Reported measurements

Researchers measured SmRu4P12 (Im-3, filled skutterudite) and found that its unit cell is a = 8.04 Å.

When Cu6WSnS8 (polycrystal, cubic) is measured, the unit cell is a = 10.83 Å.

Researchers measured NiU2C3 and found that its unit cell is a = 6.41 Å, b = 3.55 Å, c = 13.23 Å.

Researchers measured Na4Np12F46O3 (P63/mmc) and found that its unit cell is a = 8.02 Å, c = 16.51 Å.

When LaPaO4 (fluorite type) is measured, the unit cell is a = 5.53 Å.

Researchers measured CoAl2O4 (cubic) and found that its unit cell is a = 8.06 Å.

When BaAmO3 (cubic perovskite) is measured, the unit cell is a = 4.35 Å.

When PbWO4 (stolzite) is measured, the unit cell is a = 5.46 Å, c = 12.05 Å.

When (WCl4(NSCl))2 (P21/n setting, 291 K) is measured, the unit cell is a = 15.23 Å, b = 9.04 Å, c = 5.83 Å.

Researchers measured PtTe2 (P-3m1, CdI2 type (C6)) and found that its unit cell is a = 4.01 Å, c = 5.2 Å.

When Ni2P (P-62m, Fe2P type, annealed at 850 C) is measured, the unit cell is c = 3.39 Å.

When (PbS)1.18(TiS2)2 (monoclinic misfit layer, PbS sublattice) is measured, the unit cell is a = 5.75 Å, b = 5.87 Å, c = 17.35 Å.